Values from experiment

Ba0.96La0.04SnO3 (film, heteroepitaxial on SrTiO3) | lab-measured | electronic permittivity 3.79
KNbO3 (at 1060 nm, square of refractive index at 1.06 um) | lab-measured | electronic permittivity 4.5
SrCl2 (from classical oscillator fit to measured reflectivity, 300 K) | lab-measured | electronic permittivity 2.86
GaSe (P-6m2, ε, near 1 um, in the basal plane, 298 K) | lab-measured | electronic permittivity 7.3
GaS (P63/mmc, hexagonal, in the basal plane) | lab-measured | electronic permittivity 6.7
NaBr (table mostly at 300 K) | lab-measured | electronic permittivity 2.6
CdSe (P63mc, wurtzite, in the basal plane, 300 K) | lab-measured | electronic permittivity 6.3
Ge (optical dielectric constant, empirical) | lab-measured | electronic permittivity 16